By experiment, one obtains for ThO2 (773 K) a linear thermal expansion coefficient of 9.6 10⁻⁶/K.
By experiment, one obtains for SiC (ceramic, hot pressed) a linear thermal expansion coefficient of 4.2 10⁻⁶/K.
Measurements on Nb2O5 (ceramic, sintered, 298 K) yield a linear thermal expansion coefficient of -2 10⁻⁶/K.
Measurements on Al6Si2O13 (mullite, discontinuous crystalline fibre) yield a linear thermal expansion coefficient of 5.1 10⁻⁶/K.
Measurements on W (1300 K) yield a linear thermal expansion coefficient of 5.19 10⁻⁶/K.
By experiment, one obtains for SnO2 (ceramic, 298 to 1273 K) a linear thermal expansion coefficient of 5.2 10⁻⁶/K.
By experiment, one obtains for BeO (673 K) a linear thermal expansion coefficient of 9 10⁻⁶/K.
By experiment, one obtains for Zr0.913Y0.087O1.957 a linear thermal expansion coefficient of 11 10⁻⁶/K.
Measurements on Nb (Im-3m, bcc, 298 to 1273 K) yield a linear thermal expansion coefficient of 8.31 10⁻⁶/K.
Measurements on Bi (along c, 133 K) yield a linear thermal expansion coefficient of 15.9 10⁻⁶/K.
By experiment, one obtains for ZrC (1273 K) a linear thermal expansion coefficient of 6.6 10⁻⁶/K.
By experiment, one obtains for NiO (473 K) a linear thermal expansion coefficient of 13 10⁻⁶/K.
Measurements on Mo (Im-3m, bcc, 1400 K) yield a linear thermal expansion coefficient of 7.2 10⁻⁶/K.
By experiment, one obtains for MgAl2O4 (spinel) a linear thermal expansion coefficient of 7.79 10⁻⁶/K.
By experiment, one obtains for Al2O3 (ceramic, 99.9% pure) a linear thermal expansion coefficient of 6.8 10⁻⁶/K.
By experiment, one obtains for Si (rounded value) a linear thermal expansion coefficient of 3 10⁻⁶/K.
By experiment, one obtains for Hf (hcp, 273 to 373 K) a linear thermal expansion coefficient of 6 10⁻⁶/K.
By experiment, one obtains for Zr a linear thermal expansion coefficient of 6 10⁻⁶/K.
By experiment, one obtains for ZrO2 (monoclinic, 99.7% purity, along c, 293 to 1073 K) a linear thermal expansion coefficient of 14.2 10⁻⁶/K.
By experiment, one obtains for TiNi (Ti-55 wt% Ni, nominally equiatomic, 297 to 1173 K) a linear thermal expansion coefficient of 10.4 10⁻⁶/K.
By experiment, one obtains for La0.6Sr0.4Co0.2Fe0.8O3 (oxygen-nonstoichiometric (3-delta), 303 to 1273 K) a linear thermal expansion coefficient of 17.5 10⁻⁶/K.
Measurements on VO2 (P42/mnm, rutile, high-temperature, along a, 360 to 573 K) yield a linear thermal expansion coefficient of 3.5 10⁻⁶/K.
By experiment, one obtains for SrF2 (Fm-3m, powder, fluorite, 678 K) a linear thermal expansion coefficient of 21.33 10⁻⁶/K.
By experiment, one obtains for Ge (548 K) a linear thermal expansion coefficient of 7.5 10⁻⁶/K.